formula	linear thermal expansion coefficient (experimental) [10⁻⁶/K]
BaPt4Ge12 (Im-3, skutterudite, 160 to 245 K)	10.2